- CrCl3 (D0_4, trigonal): unit cell (experimental) c = 17.3 Å
- NdAu0.5Ga3.5 (I4/mmm, BaAl4 type): unit cell (experimental) a = 4.324 Å, c = 10.031 Å
- Tl1.94Ba1.96Ca1.07Cu1.96O8.21 (I4/mmm): unit cell (experimental) a = 3.856 Å, c = 29.26 Å
- LaNi2Sn2 (I4/mmm, CeAl2Ga2 type): unit cell (experimental) a = 4.461 Å, c = 10.19 Å